Mg2Pb was studied experimentally, and its bulk modulus equals 38.6 GPa.

As measured, NaCl (derived from measured single-crystal elastic constants) is found to have a bulk modulus of 25.7 GPa.

Ni (cubic, derived from single-crystal elastic constants, 140 K) was studied experimentally, and its bulk modulus equals 186.2 GPa.

CeO2 was studied experimentally, and its bulk modulus equals 230 GPa.

As measured, N (solid, solid, below room temperature) is found to have a bulk modulus of 1.2 GPa.

As measured, MgSiO3 (enstatite, orthorhombic pyroxene, adiabatic, isotropic average, 298 K) is found to have a bulk modulus of 107.8 GPa.

As measured, NaBr (from single-crystal elastic constants, 298 K) is found to have a bulk modulus of 19.6 GPa.

Ta (298 K) was studied experimentally, and its bulk modulus equals 203.98 GPa.

As measured, HfO2 (powder, orthorhombic-II, isothermal, high-pressure phase, extrapolated to zero pressure, K' assumed 5) is found to have a bulk modulus of 210 GPa.

As measured, UPt3 (hexagonal, adiabatic, approximate) is found to have a bulk modulus of 208 GPa.

P (red, 298 K) was studied experimentally, and its bulk modulus equals 10.9 GPa.

MgAl2O4 (Fd-3m, spinel, adiabatic, 298 K) was studied experimentally, and its bulk modulus equals 195 GPa.

CdO (Fm-3m, monteponite, isothermal, K' fixed at 4, 298 K) was studied experimentally, and its bulk modulus equals 148 GPa.

(NH4)H2PO4 (tetragonal, Reuss value from single-crystal elastic constants, 293 K) was studied experimentally, and its bulk modulus equals 27.6 GPa.

As measured, Pr (adiabatic, 293 K) is found to have a bulk modulus of 29 GPa.

As measured, ZnO is found to have a bulk modulus of 141.4 GPa.